## Pr2O2SO4 (C2/c, powder, monoclinic C2/c, shortest of several RE-O distances, for Pr-O)
Measured results
bond length: 2.32 Å

## NiSb2 (Pnnm, marcasite/loellingite type, two of the six cation-anion bonds, for Ni-Sb, 298 K)
Measured results
bond length: 2.56 Å